{"formula": "Na0.5K0.5NbO3 (ceramic, perovskite, sintered with 5 mol% LiF)", "source": "lab-measured", "ferroelectric Curie temperature [°C]": 456}
{"formula": "NH4HSO4 (upper transition; ferroelectric only down to -119 C)", "source": "lab-measured", "ferroelectric Curie temperature [°C]": -3}
{"formula": "BaTiO3 (ceramic, approximate, Sb-doped n-type)", "source": "lab-measured", "ferroelectric Curie temperature [°C]": 120}
{"formula": "KSr2Nb5O15 (tetragonal tungsten bronze)", "source": "lab-measured", "ferroelectric Curie temperature [°C]": 155}
{"formula": "PbZr0.45Ti0.47Ni0.027Sb0.054O3 (ceramic)", "source": "lab-measured", "ferroelectric Curie temperature [°C]": 273}
{"formula": "Pb(Zr0.45Ti0.55)O3 (film, tetragonal)", "source": "lab-measured", "ferroelectric Curie temperature [°C]": 410}
{"formula": "(Na0.5Bi0.5)0.94Ba0.06TiO3 (ceramic, sintered in N2)", "source": "lab-measured", "ferroelectric Curie temperature [°C]": 248}
{"formula": "SrBi2Nb2O9 (ceramic, temperature of permittivity maximum)", "source": "lab-measured", "ferroelectric Curie temperature [°C]": 365}
{"formula": "Pb0.43Ba0.57Nb2O6 (tungsten bronze)", "source": "lab-measured", "ferroelectric Curie temperature [°C]": 316}
{"formula": "Ba4La2Ti4Nb6O30", "source": "lab-measured", "ferroelectric Curie temperature [°C]": -80}
{"formula": "LiTaO3 (varies with crystal composition)", "source": "lab-measured", "ferroelectric Curie temperature [°C]": 660}
{"formula": "LiTaO3", "source": "lab-measured", "ferroelectric Curie temperature [°C]": 603}
{"formula": "Pb0.975Sr0.02K0.005(Zr0.515Ti0.485)0.985Nb0.015O3 (ceramic)", "source": "lab-measured", "ferroelectric Curie temperature [°C]": 353}
{"formula": "Pb2BiTaO6", "source": "lab-measured", "ferroelectric Curie temperature [°C]": 420}
{"formula": "BaTi0.9Ce0.1O3 (ceramic, approximate, broadened dielectric maximum)", "source": "lab-measured", "ferroelectric Curie temperature [°C]": 100}
{"formula": "BiSI", "source": "lab-measured", "ferroelectric Curie temperature [°C]": -160}
{"formula": "Li0.4845Nb0.5155O1.531 (congruent LiNbO3, undoped)", "source": "lab-measured", "ferroelectric Curie temperature [°C]": 1137}
{"formula": "Bi5Ti3FeO15", "source": "lab-measured", "ferroelectric Curie temperature [°C]": 750}
{"formula": "BaTiO3 (tetragonal-cubic transition, approximate)", "source": "lab-measured", "ferroelectric Curie temperature [°C]": 115}
{"formula": "Sr0.67Ba0.33Nb2O6 (tetragonal tungsten bronze)", "source": "lab-measured", "ferroelectric Curie temperature [°C]": 60}
{"formula": "KBa2Nb5O15", "source": "lab-measured", "ferroelectric Curie temperature [°C]": 373}
{"formula": "((K0.5Na0.5)(Nb0.935Sb0.065)O3)0.96(SrZrO3)0.04 (ceramic, 001-textured, F001 97%)", "source": "lab-measured", "ferroelectric Curie temperature [°C]": 124}
{"formula": "K0.45Sr0.55La0.03Nb1.64O4.92 (tetragonal tungsten bronze, nominal melt composition)", "source": "lab-measured", "ferroelectric Curie temperature [°C]": 119}
{"formula": "BaTiO3 (ceramic, cubic to tetragonal transition, approximate)", "source": "lab-measured", "ferroelectric Curie temperature [°C]": 123}
{"formula": "Pb(Mg0.2467Nb0.4933Ti0.26)O3 (Mn-doped)", "source": "lab-measured", "ferroelectric Curie temperature [°C]": 120}
{"formula": "BaTiO3 (perovskite, cubic m3m to tetragonal 4mm)", "source": "lab-measured", "ferroelectric Curie temperature [°C]": 120}
{"formula": "Pb0.86La0.14(Zr0.65Ti0.35)0.965O3 (ceramic)", "source": "lab-measured", "ferroelectric Curie temperature [°C]": 50}
{"formula": "BaTiO3 (cubic to tetragonal transition)", "source": "lab-measured", "ferroelectric Curie temperature [°C]": 134}
{"formula": "SrBi5Ti4FeO18 (layer-structure oxide, approximate; ferroelectricity marked uncertain)", "source": "lab-measured", "ferroelectric Curie temperature [°C]": 580}
{"formula": "LiTaO3 (R3c, lithium niobate type)", "source": "lab-measured", "ferroelectric Curie temperature [°C]": 620}
{"formula": "Sr0.5Ba0.5Nb2O6", "source": "lab-measured", "ferroelectric Curie temperature [°C]": 121}
{"formula": "CaBi2Ta2O9 (bismuth layer-structured, approximate value)", "source": "lab-measured", "ferroelectric Curie temperature [°C]": 900}